Values from experiment

- Rb (sublimation enthalpy): cohesive energy (measured) 86 kJ/mol
- Co (0 K): cohesive energy (measured) 423.1 kJ/mol
- Sr (sublimation enthalpy to monatomic gas at 298 K, 298 K): cohesive energy (measured) 160.7 kJ/mol
- Mn (atomisation enthalpy): cohesive energy (measured) 281 kJ/mol
- NaCl (enthalpy of atomisation at 298.15 K, 298.15 K): cohesive energy (measured) 640.15 kJ/mol
- C (enthalpy of atomisation at 298.15 K, 298.15 K): cohesive energy (measured) 716.7 kJ/mol
- C (diamond): cohesive energy (measured) 717 kJ/mol
- Al (heat of sublimation): cohesive energy (measured) 326 kJ/mol
- Mg (atomization enthalpy at 298 K, 298 K): cohesive energy (measured) 146.4 kJ/mol
- Ni (sublimation enthalpy): cohesive energy (measured) 422 kJ/mol
- Ru: cohesive energy (measured) 638.7 kJ/mol
- MgH2 (standard enthalpy of atomisation at 298 K, 298 K): cohesive energy (measured) 658.3 kJ/mol
- Be (from thermochemical data, at 0 K, 0 K): cohesive energy (measured) 313.8 kJ/mol
- La (sublimation enthalpy at 25 C, 298 K): cohesive energy (measured) 431.57 kJ/mol
- Co (atomisation enthalpy at 298 K, 298 K): cohesive energy (measured) 428.4 kJ/mol
- Mg (standard enthalpy of atomisation): cohesive energy (measured) 146.4 kJ/mol
- S: cohesive energy (measured) 277 kJ/mol
- Mg (standard enthalpy of atomisation): cohesive energy (measured) 149 kJ/mol
- U (atomization enthalpy at 298 K, 298 K): cohesive energy (measured) 523 kJ/mol
- Pb (standard enthalpy of atomization, 298 K): cohesive energy (measured) 195 kJ/mol
- Nb (heat of sublimation): cohesive energy (measured) 724.32 kJ/mol
- Pu (monoclinic, enthalpy of vaporization at 298 K, 298 K): cohesive energy (measured) 343 kJ/mol
- S (standard enthalpy of atomisation from the element's standard state, not 0 K energy): cohesive energy (measured) 277 kJ/mol
- K (sublimation enthalpy): cohesive energy (measured) 90 kJ/mol